Laboratory data

- Fe2TiO4 (ulvospinel, visible light): reflectance (measured) 17 %